Measured properties

Task: give the experimental result for RbMnF4 (powder).
Answer: magnetic order antiferromagnetic

Task: give the experimental result for Tb3Nd (R-3m).
Answer: magnetic order ferromagnetic